Q: What thermal conductivity has been measured for SiO2 (amorphous, bulk, 453 K)?
A: 0.016 W/(cm K).

Q: What thermal conductivity has been measured for PbSe (Fm-3m, rock salt, 76 K)?
A: 0.055 W/(cm K).

Task: give the experimental result for Fe (300 K).
Answer: thermal conductivity 0.803 W/(cm K)

Q: What thermal conductivity has been measured for InSb (F-43m, zincblende, solid at the melting point, 798 K)?
A: 0.046 W/(cm K).

Task: give the experimental result for MgAl2O4 (ceramic, spinel, 298 K).
Answer: thermal conductivity 0.168 W/(cm K)

Task: give the experimental result for InSb (total, n-type, 773 K).
Answer: thermal conductivity 0.075 W/(cm K)

Task: give the experimental result for C (Fd-3m, diamond, natural, type II).
Answer: thermal conductivity 20 W/(cm K)

Task: give the experimental result for ZnSnAs2 (I-42d, chalcopyrite, ordered phase, 298 K).
Answer: thermal conductivity 0.115 W/(cm K)

Q: What thermal conductivity has been measured for Gd (provisional value, along c, 298.2 K)?
A: 0.108 W/(cm K).

Task: give the experimental result for MgF2 (P42/mnm, rutile).
Answer: thermal conductivity 0.2 W/(cm K)

Q: What thermal conductivity has been measured for CaSnO3 (specimen density 5.08 g/cm3, 0.57% water absorption, 373.5 K)?
A: 0.0328 W/(cm K).

Task: give the experimental result for AlSb.
Answer: thermal conductivity 0.5 W/(cm K)

Q: What thermal conductivity has been measured for CrSi2 (polycrystal, 573 K)?
A: 0.054 W/(cm K).

Q: What thermal conductivity has been measured for Zr (700 K)?
A: 0.209 W/(cm K).

Q: What thermal conductivity has been measured for AgBr (cast rod, 308.2 K)?
A: 0.009 W/(cm K).

Task: give the experimental result for AlSb (F-43m, polycrystal, zincblende, 300 K).
Answer: thermal conductivity 0.56 W/(cm K)